| composition | unit cell, experimental |
|---|---|
| Ti4O7 (β, triclinic cell) | a = 5.59 Å, b = 7.128 Å, c = 12.483 Å |
| Ag9NaP8O24(NO3)2(H2O)4 | a = 17.254 Å, b = 7.543 Å, c = 23.465 Å |
| PuI3 | a = 4.299 Å, b = 14.029 Å, c = 9.921 Å |
| LaOOH (monoclinic) | a = 6.572 Å, b = 3.929 Å, c = 4.417 Å |
| Ca2MgAl2(SiO4)(Si2O7)(OH)2(H2O) (pumpellyite-(Mg)) | a = 8.82 Å |
| ZnO (P63mc, powder, wurtzite, doped with 2 mol% Eu) | a = 3.26 Å, c = 5.214 Å |
| Sm6CdGe2S14 (rhombohedral) | a = 10.052 Å |
| Ge38P8Br8 (P-43n, type I clathrate) | a = 10.407 Å |